Measured properties

Experiment gives La (γ (bcc)) a melting point of 920 °C.
Experiments find that Ba6In2Ge2Te15 (monoclinic) has a melting point of 760 °C.
Experiments find that Cs (Im-3m, bcc) has a melting point of 28.61 °C.
Experiments find that (H3PO4)2(H2O) (hemihydrate) has a melting point of 29.32 °C.